[lab-measured] NbN0.81C0.09 (Fm-3m, B1, computed per mole of metal atoms only, calorimetric): Debye temperature = 323 K
[lab-measured] LaIrSi3 (calorimetric): Debye temperature = 385 K
[lab-measured] KCl (mostly from low-temperature calorimetry): Debye temperature = 230 K
[lab-measured] Mo (β, calorimetric): Debye temperature = 460 K
[lab-measured] Sn (metallic (white) tin): Debye temperature = 202 K
[lab-measured] Ta (for T near half the Debye temperature, calorimetric): Debye temperature = 230 K
[lab-measured] KBr (Debye fit near T/theta = 0.3, calorimetric): Debye temperature = 180 K
[lab-measured] Cs (from about half the Debye temperature up to it, calorimetric): Debye temperature = 46 K
[lab-measured] CdF2 (Fm-3m, CaF2 type, diffraction, 298 K): Debye temperature = 317 K
[lab-measured] Si5.82Al0.18O0.18N7.82 (β-SiAlON, Eu2+-doped phosphor, calorimetric): Debye temperature = 747 K
[lab-measured] C (Fd-3m, diamond, chosen to fit specific heat at 100-300 K, calorimetric, 100 to 300 K): Debye temperature = 1850 K
[lab-measured] Ag (low temperature limit): Debye temperature = 225 K